Values from experiment

[experimental] Fe0.6Ni0.4 (Fm-3m, fcc, for Fe, 300 K): hyperfine field = 30 T
[experimental] TbMn6Sn5.46In0.54 (Sn-2e site, moments along c, for Sn, 12 K): hyperfine field = 12.23 T
[experimental] Fe1.7Al0.3O3 (Al-hematite, rhombohedral solid solution, 15 mol% Al, for Fe, 298 K): hyperfine field = 50.3 T
[experimental] Fe2O3 (maghemite, one of two components resolved in external magnetic field, site not assigned, for Fe): hyperfine field = 50.5 T
[experimental] FeOOH (akaganeite, first of three components, for Fe, 77 K): hyperfine field = 47.3 T
[experimental] CeCo3.6Fe0.4B (2c site, for Co, 4.2 K): hyperfine field = 0.3 T
[experimental] Gd2Fe14B (8j2 site, for Fe, 298 K): hyperfine field = 36.3 T
[experimental] CeCo3.6Fe0.4B (6i site, second of two environments, for Co, 4.2 K): hyperfine field = 1.2 T
[experimental] FeV2O4 (spinel, B site, low-temperature tetragonal phase, for Fe, 18 K): hyperfine field = 45.8 T
[experimental] Gd3Fe5O12 (Ia-3d, garnet, octahedral a1 site, for Fe, 80 K): hyperfine field = 53.6 T
[experimental] Fe0.861Mn0.139 (polycrystal, bcc, Fe with 0 Mn nearest neighbours, for Fe, 298 K): hyperfine field = 32.9 T
[experimental] BaFe12O19 (polycrystal, M-type hexaferrite, 4f1 site, for Fe, 298 K): hyperfine field = 48.7 T